KH2PO4 (r63, unclamped, 298 K) by measurement -> Pockels coefficient -10 pm/V
LiNbO3 (r33, congruent composition) by measurement -> Pockels coefficient 32 pm/V
LiNbO3 (r13) by measurement -> Pockels coefficient 6.5 pm/V
BaTiO3 (tetragonal, r51, unclamped) by measurement -> Pockels coefficient 1640 pm/V
Ba2NaNb5O15 (at 633 nm, orthorhombic mm2, r42, unclamped (low frequency)) by measurement -> Pockels coefficient 92 pm/V
Ca2Nb2O7 (at 632.8 nm, r22, clamped, at 60 MHz, 298 K) by measurement -> Pockels coefficient 26 pm/V
Ba2NaNb5O15 (orthorhombic, r23) by measurement -> Pockels coefficient 13 pm/V
Ag3AsS3 (R3c, at 632.8 nm, proustite, r13, unclamped) by measurement -> Pockels coefficient 2.8 pm/V
NH4H2PO4 (r63, high frequency (clamped)) by measurement -> Pockels coefficient 5.5 pm/V
SiO2 (r11, unclamped) by measurement -> Pockels coefficient -0.5 pm/V
GaAs (at 900 nm, r14) by measurement -> Pockels coefficient 1.2 pm/V
BaTiO3 (r51 = r42, unclamped) by measurement -> Pockels coefficient 1700 pm/V